Measured properties

BaTiO3 (ceramic, commercial poled ceramic, 298 K) | experimental | piezoelectric coefficient d31 -56 pC/N
BaTiO3 (ceramic, perovskite, poled ceramic, sample II, 298 K) | experimental | piezoelectric coefficient d31 -78 pC/N
Na0.5K0.5NbO3 (ceramic, perovskite, orthorhombic, poled, hot pressed) | experimental | piezoelectric coefficient d31 -49 pC/N
LiGaO2 | experimental | piezoelectric coefficient d31 -2.5 pC/N
K0.5Na0.5NbO3 (ceramic) | experimental | piezoelectric coefficient d31 -49 pC/N
BaTiO3 (ceramic, tetragonal perovskite, poled) | experimental | piezoelectric coefficient d31 -78 pC/N
Ba0.844Ca0.156Zr0.096Ti0.904O3 (ceramic, perovskite, 0.15 wt% ZnO added, sintered at 1350 C) | experimental | piezoelectric coefficient d31 -174 pC/N
LiTaO3 | experimental | piezoelectric coefficient d31 -3.11 pC/N
Ba2NaNb5O15 (orthorhombic, 296 K) | experimental | piezoelectric coefficient d31 -7 pC/N
LiGaO2 (mm2) | experimental | piezoelectric coefficient d31 -2.9 pC/N
PbZr0.48Ti0.52O3 (film, magnitude only, sign not given; converse effect, pulse poled at 100 V, morphotropic boundary composition) | experimental | piezoelectric coefficient d31 105 pC/N
Ba0.917Ca0.083TiO3 (ceramic, tetragonal perovskite, poled ceramic) | experimental | piezoelectric coefficient d31 -58 pC/N
BaTiO3 (tetragonal perovskite, single crystal with many domains, 298 K) | experimental | piezoelectric coefficient d31 -34.4 pC/N
BaTiO3 (P4mm, tetragonal, [111]-poled engineered domains, 20 um domain size, along [111]) | experimental | piezoelectric coefficient d31 -102.7 pC/N
PbZr0.62Ti0.38O3 (ceramic, sintered in oxygen, poled at 4 MV/m) | experimental | piezoelectric coefficient d31 -33 pC/N
BaTiO3 (film, poled 10 um film clamped on stainless steel, annealed 1200 C) | experimental | piezoelectric coefficient d31 -40 pC/N